Researchers measured H2 (solid) and found that its melting point is 13.66 K. When Na (Im-3m, bcc) is measured, the melting point is 370.7 K. When HfC (face-centered cubic, congruent, maximum, at carbon-deficient composition) is measured, the melting point is 4203 K. When EuBr2 is measured, the melting point is 941 K. Researchers measured KNiF3 (perovskite) and found that its melting point is 1403 K. Researchers measured ZnSe (F-43m, zincblende, Cr2+-doped laser crystal) and found that its melting point is 1798 K. Researchers measured ZnSnAs2 and found that its melting point is 1050 K. When BiAg(PO3)4 (congruent) is measured, the melting point is 863 K. Researchers measured SrAgP3O9 (incongruent) and found that its melting point is 926 K. When Zn is measured, the melting point is 693.73 K. When BaCuF4 is measured, the melting point is 1000 K. Researchers measured CS2 and found that its melting point is 161.2 K. When K (Im-3m, bcc) is measured, the melting point is 335.2 K. Researchers measured SbCl3 (rhombic) and found that its melting point is 345.5 K. When Al (Fm-3m, fcc) is measured, the melting point is 933.3 K. When ZrS (cubic, column does not distinguish melting from decomposition) is measured, the melting point is 2372 K. When Li2MoO4 is measured, the melting point is 974 K. Researchers measured AlBr3 and found that its melting point is 371 K. When CaBr2(H2O)6 is measured, the melting point is 311.2 K. When Cr (Im-3m, bcc) is measured, the melting point is 2175 K. When Zn2SiO4 (willemite) is measured, the melting point is 1785 K. When NaClO4 is measured, the melting point is 753 K. When TiC (approximate) is measured, the melting point is 3410 K. Researchers measured Al2O3 and found that its melting point is 2325 K. When S (P-1, cyclo-S14, triclinic) is measured, the melting point is 390 K. When Cu(NO3)2(H2O)6 (incongruent) is measured, the melting point is 300 K. When W (melting point, IPTS-68 scale) is measured, the melting point is 3660 K. Researchers measured Sr8Ga16Ge30 (Pm-3n, type-I clathrate) and found that its melting point is 1073 K. When OsF6 is measured, the melting point is 306 K. Researchers measured N2 (β) and found that its melting point is 63.146 K. Researchers measured AgAlS2 and found that its melting point is 1323 K. Researchers measured MoCl5 (monoclinic) and found that its melting point is 470 K.